Reported measurements

In the laboratory, LiNbO3 (R3c, congruent composition) shows a piezoelectric coefficient d33 of 8.27 pC/N.
According to lab measurements, K0.5Na0.5NbO3 (ceramic, 98% dense, pressureless sintered) has a piezoelectric coefficient d33 of 107 pC/N.
According to lab measurements, ZnO has a piezoelectric coefficient d33 of 12.4 pC/N.
In the laboratory, Ba0.85Ca0.15Ti0.90Zr0.10O3 (ceramic, perovskite, sol-gel powder, 95% dense, 15 um grains) shows a piezoelectric coefficient d33 of 637 pC/N.
In the laboratory, Ba0.7Bi0.15K0.15TiO3 (ceramic, perovskite) shows a piezoelectric coefficient d33 of 54 pC/N.
According to lab measurements, Bi3.7469Nd0.2498Ti2.99V0.01O12 (ceramic, ordinarily fired, poled) has a piezoelectric coefficient d33 of 18.5 pC/N.
According to lab measurements, Na0.375Bi0.375Sr0.25TiO3 (ceramic, perovskite) has a piezoelectric coefficient d33 of 60 pC/N.
According to lab measurements, Bi4Ti3O12 (ceramic, Aurivillius) has a piezoelectric coefficient d33 of 20 pC/N.
In the laboratory, AlN shows a piezoelectric coefficient d33 of 5 pC/N.
In the laboratory, Pb0.95Sr0.05(Zn0.0667Nb0.1333Zr0.4Ti0.4)O3 (ceramic, perovskite) shows a piezoelectric coefficient d33 of 465 pC/N.
In the laboratory, BaTi0.89Sn0.11O3 (ceramic, rhombohedral-orthorhombic-tetragonal-cubic convergence, 298 K) shows a piezoelectric coefficient d33 of 1120 pC/N.
According to lab measurements, Bi0.5Na0.5TiO3 has a piezoelectric coefficient d33 of 73 pC/N.
According to lab measurements, K0.48Na0.52NbO3 (film, thin film on substrate) has a piezoelectric coefficient d33 of 45 pC/N.
According to lab measurements, KNbO3 (ceramic, conventionally sintered) has a piezoelectric coefficient d33 of 91.7 pC/N.
In the laboratory, K0.47Na0.47Li0.05Ag0.01Nb0.95Ta0.05O3 (ceramic, perovskite, poled ceramic, 298 K) shows a piezoelectric coefficient d33 of 216 pC/N.
According to lab measurements, Sr0.9Nd0.1Bi2Nb2O9 (ceramic, Aurivillius, textured 95%, TGG) has a piezoelectric coefficient d33 of 27 pC/N.
In the laboratory, BaTiO3 (tetragonal, engineered domains, neutral walls, domain size 100 um, along [111], 298 K) shows a piezoelectric coefficient d33 of 235 pC/N.
In the laboratory, Sr2Bi3.9Gd0.1Ti5O18 (ceramic, Aurivillius) shows a piezoelectric coefficient d33 of 22 pC/N.
According to lab measurements, Bi0.5Na0.5TiO3 (film, thin film on substrate) has a piezoelectric coefficient d33 of 24.8 pC/N.
In the laboratory, AgGaGe2S2Se4 (effective coefficient, 352 K) shows a piezoelectric coefficient d33 of 18 pC/N.
According to lab measurements, PbTiO3 (ceramic, poled, thickness mode) has a piezoelectric coefficient d33 of 58 pC/N.
In the laboratory, BaTiO3 (ceramic, 298 K) shows a piezoelectric coefficient d33 of 190 pC/N.
According to lab measurements, Na0.465Bi0.465Ba0.07TiO3 (ceramic, poled, maximum over DC poling field) has a piezoelectric coefficient d33 of 140 pC/N.
According to lab measurements, Ba0.94Ca0.06Ti0.925Zr0.075O3 (ceramic, R-O phase boundary, 298 K) has a piezoelectric coefficient d33 of 360 pC/N.